Laboratory data

- Ni3Pb2S2 (R-3m, β, shandite, natural specimen, 298 K): density (experimental) 8.867 g/cm³
- Sb2S3 (stibnite): density (experimental) 4.63 g/cm³